In the laboratory, BN (at 500 nm, hexagonal, in the basal plane, 300 K) shows a refractive index of 2.2.
According to lab measurements, SiO2 (amorphous, at 200 nm) has a refractive index of 1.6.
In the laboratory, PbSe (at 488 nm) shows a refractive index of 2.4.
According to lab measurements, Ca2(UO2)(CO3)3(H2O)11 (at 589 nm, liebigite, least principal value) has a refractive index of 1.5.
According to lab measurements, Se (amorphous, long-wavelength limit) has a refractive index of 2.5.
In the laboratory, KSi2AlO6(H2O) (at 589 nm) shows a refractive index of 1.5.
According to lab measurements, Ca2Al2SiO7(H2O)8 (at 589 nm, gehlenite hydrate, mean index) has a refractive index of 1.5.
According to lab measurements, La2(SO4)3(H2O)9 (along c) has a refractive index of 1.6.
According to lab measurements, ZnSe (at 14000 nm, CVD, Raytheon Raytran) has a refractive index of 2.4.
In the laboratory, FePO4(H2O)2 (Pbca, at 589 nm, strengite, greatest principal value) shows a refractive index of 1.7.
According to lab measurements, Na2Ca2Si9Al6O30(H2O)8 (at 589 nm, mesolite, greatest principal value, 298 K) has a refractive index of 1.5.
According to lab measurements, Ba(OH)2(H2O)8 (monoclinic, single value) has a refractive index of 1.5.